Experimental results

formula, source, isomer shift [mm/s]
"Li0.86Fe0.05Ta0.95S2 (P-3m1, powder, 1T, relative to Fe metal; doublet 1 of 2, for Fe, 298 K)", measured, 0.77
"CsI (127I 57.6 keV, against CuI, for I)", measured, 0
"Np (relative to NpO2; site with smaller quadrupole interaction, for Np, 4.2 K)", measured, 1.3
"Fe(ClO4)2(H2O)6 (relative to alpha-Fe, for Fe)", measured, 1.41
"IBr (129I, relative to ZnTe source, for I, 80 K)", measured, 1.23
"MnTe2 (against ZnTe source, for Te, 293 K)", measured, 0
"NiO (61Ni, relative to 15% Cr/Ni alloy, for Ni, 80 K)", measured, 0.05
"SnMo6S8 (relative to BaSnO3, for Sn, 80 K)", measured, 3.71